Reported measurements

By experiment, one obtains for BaTiO3 (300 K) a thermal conductivity of 6 W/(m K).

By experiment, one obtains for Cu (Fm-3m, fcc, for 101% IACS copper, 293 K) a thermal conductivity of 391 W/(m K).